Values from experiment

Experiment gives Si ((111) face, clean cleaved surface, with Fe) a Schottky barrier for electrons of 0.7 eV. Experiment gives ZnS (with Cu, 300 K) a Schottky barrier for electrons of 1.75 eV. Experiment gives SiC (P63mc, 4H, Si face, zero-field barrier, with Ni) a Schottky barrier for electrons of 1.7 eV. Experiments find that Ge (n-type, highest reported value, with Ni, 300 K) has a Schottky barrier for electrons of 0.49 eV. Experiment gives SiC (R3m, 15R, n-type, terraced surface, with Au) a Schottky barrier for electrons of 1.45 eV.